AuSn2 is a metal, with no band gap. LaRuSn3 has a band gap of 0 eV. It is a metal.